{"formula": "MnAl2(SO4)4(H2O)22 (at 589 nm, apjohnite)", "source": "experimental", "birefringence": 0.004}
{"formula": "MgSiO3 (Pbca, at 589 nm, enstatite (orthopyroxene))", "source": "experimental", "birefringence": 0.008}
{"formula": "CaAl2Si2O7(OH)2(H2O) (at 589 nm, lawsonite)", "source": "experimental", "birefringence": 0.019}
{"formula": "MnSiO3 (at 589 nm, rhodonite)", "source": "experimental", "birefringence": 0.013}
{"formula": "AsS (at 589 nm, realgar)", "source": "experimental", "birefringence": 0.166}
{"formula": "CuSiO2(OH)2 (R-3, at 589 nm, dioptase, approximate value)", "source": "experimental", "birefringence": 0.053}
{"formula": "NaNO3 (at 589 nm)", "source": "experimental", "birefringence": 0.25}
{"formula": "CaAl2Si2O8 (at 589 nm, anorthite)", "source": "experimental", "birefringence": 0.015}
{"formula": "TiO2 (Pbca, at 589 nm, brookite, gamma minus alpha)", "source": "experimental", "birefringence": 0.13}
{"formula": "TiO2 (I41/amd, at 589 nm, anatase)", "source": "experimental", "birefringence": 0.061}
{"formula": "Ca2(Mg4.6Al1.4)(Si2.5Al5.5)O20(OH)4 (clintonite, n_gamma minus n_alpha)", "source": "experimental", "birefringence": 0.012}
{"formula": "Al5(PO4)3(SO4)(OH)4(H2O)4 (at 589 nm, kribergite)", "source": "experimental", "birefringence": 0.002}
{"formula": "Mg3ClB7O13 (at 589 nm, boracite, orthorhombic)", "source": "experimental", "birefringence": 0.011}
{"formula": "CaTiSiO5 (titanite (sphene))", "source": "experimental", "birefringence": 0.13}
{"formula": "AlO(OH) (Cmcm, at 589 nm, boehmite)", "source": "experimental", "birefringence": 0.015}
{"formula": "Be3Al2Si6O18 (P6/mcc, beryl, emerald variety, natural gem)", "source": "experimental", "birefringence": 0.006}